Reported measurements

Q: What bulk modulus has been measured for MgF2 (P42/mnm, polycrystal, rutile, isothermal, 298 K)?
A: 99.57 GPa.

Q: What bulk modulus has been measured for CsCl (Pm-3m, CsCl structure, adiabatic, 298 K)?
A: 18 GPa.

Q: What bulk modulus has been measured for La2Zr2O7 (Fd-3m, pyrochlore, value for fully dense material, 298 K)?
A: 171 GPa.

Q: What bulk modulus has been measured for PbTe (equation-of-state fit, K' fixed at 4)?
A: 45.6 GPa.

Q: What bulk modulus has been measured for MgSiO3 (Pnma, bridgmanite)?
A: 253 GPa.

Q: What bulk modulus has been measured for InSb?
A: 47 GPa.

Q: What bulk modulus has been measured for NaCl (from single-crystal elastic constants, 298 K)?
A: 24.5 GPa.

Q: What bulk modulus has been measured for Ca (polycrystal, 298 K)?
A: 21 GPa.